Values from experiment

Experiments find that C60 (threshold value) has an ionisation energy of 6.17 eV.

Experiments find that CsPbBr3 (film, orthorhombic perovskite, polycrystalline film, measured in air) has an ionisation energy of 5.3 eV.

Experiment gives GaSb an ionisation energy of 4.8 eV.

Experiment gives CdTe ((110) face) an ionisation energy of 5.78 eV.

Experiments find that CuO has an ionisation energy of 5.3 eV.

Experiments find that Si ((111) face, approximate value) has an ionisation energy of 5 eV.

Experiments find that AgCl has an ionisation energy of 6 eV.

Experiments find that MoO3 has an ionisation energy of 9.5 eV.

Experiments find that CdF2 (photoemission threshold) has an ionisation energy of 11.7 eV.

Experiment gives Bi2O2Se (n-type, valence band level) an ionisation energy of 5.1 eV.

Experiments find that GaP ((110) face, 1x1 surface) has an ionisation energy of 5.98 eV.

Experiment gives ZnS an ionisation energy of 6.82 eV.

Experiment gives BiSI (approximate; BiOI contamination observed on sample surface) an ionisation energy of 6.1 eV.

Experiment gives BiOBr (powder, as-prepared powder) an ionisation energy of 5.94 eV.

Experiment gives GaAs (film, (001) face, c(4x4) reconstruction, Fermi level 0.4 eV above valence band) an ionisation energy of 5.25 eV.

Experiments find that NaCl has an ionisation energy of 9 eV.

Experiment gives TiO2 (P42/mnm, film, rutile, undoped, chemical bath film annealed at 500 C, surface not cleaned in vacuum) an ionisation energy of 7.42 eV.

Experiment gives C60 (fullerite) an ionisation energy of 6.1 eV.

Experiments find that InP ((110) face, 1x1 surface) has an ionisation energy of 5.77 eV.

Experiment gives GaAs an ionisation energy of 5.4 eV.

Experiments find that InAs has an ionisation energy of 5.3 eV.

Experiments find that GaAs ((-1-1-1) face, ion bombarded and annealed surface) has an ionisation energy of 5.27 eV.

Experiment gives O2 (solid) an ionisation energy of 10.5 eV.

Experiment gives Si (photoemission threshold) an ionisation energy of 5.1 eV.